Values from experiment

Experiments find that PuB (cubic, theoretical density) has a density of 14 g/cm³.
Experiments find that BiFeO3 (R3c) has a density of 8.4 g/cm³.
Experiments find that ZnS (F-43m, sphalerite, X-ray density) has a density of 4.1 g/cm³.
Experiments find that LuSBr (Pmmn, FeOCl type) has a density of 5.7 g/cm³.
Experiment gives TiB a density of 4.6 g/cm³.
Experiment gives Cu3YSe3 (trigonal, Cu2Gd2/3Se2 type) a density of 6.1 g/cm³.
Experiments find that Cr2(SO4)3 has a density of 3.1 g/cm³.
Experiment gives Ca10(OH)2(SiO4)3(SO4)3 (apatite, calculated from unit cell) a density of 3.1 g/cm³.
Experiment gives Te (grey) a density of 6.2 g/cm³.
Experiment gives V3O7 a density of 3.6 g/cm³.
Experiment gives Ni a density of 8.9 g/cm³.
Experiments find that Dy (P63/mmc, hcp, 293 K) has a density of 8.6 g/cm³.
Experiment gives CuTm3.33Pb1.5Se7 (monoclinic) a density of 7.5 g/cm³.
Experiments find that Ba0.667Cs0.667Ga2Ti6O16 (ceramic, hollandite, X-ray density, nominal composition) has a density of 4.7 g/cm³.
Experiment gives Na3(CrMo6O24H6)(H2O)8 (P-1, directly measured density) a density of 3 g/cm³.
Experiment gives SrSO4 (specific gravity relative to water) a density of 3.9 g/cm³.
Experiment gives Fe80B20 (amorphous, metallic glass fibre) a density of 7.4 g/cm³.
Experiment gives SrCl2 (Fm-3m, fluorite, X-ray density, 300 K) a density of 3.1 g/cm³.
Experiment gives Co(NH3)4(NO2)2NO3(H2O) (P212121, trans isomer, directly measured, not X-ray density) a density of 1.9 g/cm³.
Experiment gives Na4MgV10O28(H2O)24 (P-1, huemulite, specific gravity) a density of 2.4 g/cm³.
Experiment gives Cu5FeS4 (bornite) a density of 5 g/cm³.
Experiment gives Pb7As9S20 (P21/c, rathite I) a density of 5.4 g/cm³.
Experiments find that Cu (particle specific gravity) has a density of 8.9 g/cm³.
Experiment gives Na8Al6Si6O24Cl2 (P-43n, sodalite) a density of 2.3 g/cm³.
Experiment gives AmO2 (Fm-3m, fluorite) a density of 12 g/cm³.
Experiments find that Al2(SO4)3(H2O)18 (alunogenite, 290 K) has a density of 1.7 g/cm³.
Experiment gives FeSe a density of 6.8 g/cm³.
Experiment gives TbB12 a density of 4.5 g/cm³.
Experiments find that TiNb2O7 (monoclinic) has a density of 4.3 g/cm³.
Experiment gives RbCl a density of 2.9 g/cm³.
Experiment gives KCr(SO4)2(H2O)12 (alum, 298 K) a density of 1.8 g/cm³.
Experiment gives TlO1.52 (Ia-3, cubic, D5_3 type) a density of 10 g/cm³.